Values from experiment

Task: give the experimental result for Lu3Al5O12 (garnet, Ce-doped).
Answer: density 6.67 g/cm³